formula	unit cell (experimental)
Sn4P3 (Bi3Se4 type)	a = 3.97 Å
Br2(H2O)8.6 (solid, tetragonal clathrate hydrate, ideal composition, 263 K)	c = 12.2 Å
Co0.5Ru0.5 (hP2)	a = 2.61 Å, c = 4.18 Å
CrN (cubic, 298 K)	a = 4.15 Å
AmBr3(H2O)6 (monoclinic hexahydrate)	a = 9.96 Å, b = 6.78 Å, c = 8.17 Å
YBa2Cu3O7 (orthorhombic, nominal composition, oxygen content 7-delta, 298 K)	a = 3.82 Å, b = 3.89 Å, c = 11.66 Å
Be (P63/mmc, hcp, 298 K)	a = 2.27 Å, c = 3.6 Å
In0.21Co4Sb12 (filled skutterudite, 295 K)	a = 9.06 Å